{"formula": "Al2O3 (298.15 K)", "source": "experimental", "formation enthalpy [kJ/mol]": -1676}
{"formula": "Fe2O3", "source": "experimental", "formation enthalpy [kJ/mol]": -824.2}
{"formula": "KMnO4 (298 K)", "source": "experimental", "formation enthalpy [kJ/mol]": -837}
{"formula": "POCl3 (298 K)", "source": "experimental", "formation enthalpy [kJ/mol]": -628.9}
{"formula": "K2O (Fm-3m, antifluorite, 298 K)", "source": "experimental", "formation enthalpy [kJ/mol]": -363.2}
{"formula": "Tb2O3 (298 K)", "source": "experimental", "formation enthalpy [kJ/mol]": -1828.8}
{"formula": "SnSe2 (hexagonal, 298 K)", "source": "experimental", "formation enthalpy [kJ/mol]": -124.7}
{"formula": "Na2C2", "source": "experimental", "formation enthalpy [kJ/mol]": 17.2}
{"formula": "PbCl2 (Pnma, PbCl2 type, 298 K)", "source": "experimental", "formation enthalpy [kJ/mol]": -359}
{"formula": "SnBr2 (298 K)", "source": "experimental", "formation enthalpy [kJ/mol]": -264.8}
{"formula": "CuCN", "source": "experimental", "formation enthalpy [kJ/mol]": 94.98}
{"formula": "Th(OH)4 (amorphous)", "source": "experimental", "formation enthalpy [kJ/mol]": -1772}